Laboratory data

[experimental] KAlSi2O6 (low leucite, tetragonal): unit cell = a = 13.04 Å, c = 13.85 Å
[experimental] BaGeO3 (monoclinic): unit cell = a = 13.19 Å, b = 7.62 Å, c = 11.72 Å